Q: What mean surface energy has been measured for Pt (solid, at elevated temperature)?
A: 2.1 J/m².

Task: give the experimental result for H2O (ice, 273 K).
Answer: mean surface energy 0.12 J/m²

Task: give the experimental result for Fe0.942Si0.058 (1373 K).
Answer: mean surface energy 1.85 J/m²

Q: What mean surface energy has been measured for Be?
A: 1 J/m².